Values from experiment

## DyCrS3 (Pbca, orthorhombic, Pcab setting)
Measured results
density: 5.56 g/cm³

## PrSF (P4/nmm, tetragonal PbFCl type)
Measured results
density: 5.97 g/cm³

## Pa
Measured results
density: 15.4 g/cm³

## FeSO4(H2O)4 (P21/c, rozenite, calculated from X-ray cell)
Measured results
density: 2.28 g/cm³

## GaP (F-43m, zincblende)
Measured results
density: 4.129 g/cm³

## Cs2Re2Br8 (Pbca, X-ray density)
Measured results
density: 5.11 g/cm³

## Ba(H2PO2)2(H2O) (290 K)
Measured results
density: 2.9 g/cm³

## Ca2SiO4(H2O) (P212121, X-ray density)
Measured results
density: 2.72 g/cm³

## CsI (cubic, 298 K)
Measured results
density: 4.525 g/cm³

## (NH4)2PdCl4 (tetragonal, 298 K)
Measured results
density: 2.17 g/cm³

## B (amorphous)
Measured results
density: 2.35 g/cm³

## Au2Bi (maldonite)
Measured results
density: 15.5 g/cm³